Laboratory data

compound	resistivity (experimental) [μΩ cm]
Au0.9Pt0.1 (electrical conductivity)	12